Band gap
- SnTaS2: 0 eV
- calcium tin oxide: 4.4 eV